{"formula": "Zr0.9Y0.2O2.1 (ceramic, for O, 873 to 1573 K)", "source": "experimental", "activation energy of ionic conduction [kcal/mol]": 18}
{"formula": "HgAg2I4 (for Ag)", "source": "experimental", "activation energy of ionic conduction [kcal/mol]": 10.2}
{"formula": "AgAl11O17 (P63/mmc, beta alumina, from fit of conductivity times T, for Ag, 298 to 1073 K)", "source": "experimental", "activation energy of ionic conduction [kcal/mol]": 3.98}
{"formula": "Zr(NaPO4)2 (α, phase G, anhydrous, interlayer spacing 7.60 A, for Na)", "source": "experimental", "activation energy of ionic conduction [kcal/mol]": 15.6}
{"formula": "H2O (ice, bulk conductivity of pure ice, near -10 C, for H)", "source": "experimental", "activation energy of ionic conduction [kcal/mol]": 8.5}
{"formula": "AgAl11O17 (for Ag)", "source": "experimental", "activation energy of ionic conduction [kcal/mol]": 3.98}
{"formula": "KHF2 (β, above the α-β transition at 196 °C, for H)", "source": "experimental", "activation energy of ionic conduction [kcal/mol]": 19.8}
{"formula": "Hf0.92Y0.16O2.08 (ceramic, 8 mol% Y2O3, for O, 1173 to 1873 K)", "source": "experimental", "activation energy of ionic conduction [kcal/mol]": 26}